Values from experiment

Ge10Rh4Y5 (tP38 (Co4Sc5Si10 type)) by measurement -> superconducting temperature 1.35 K
Bi2Sr2Ca2Cu3O10 (Bi-2223, tetragonal, nominal oxygen content) by measurement -> superconducting temperature 110 K